Reported measurements

[measured] TiSi2: hardness = 8.7 GPa
[measured] Al2O3 (298 K): hardness = 26 GPa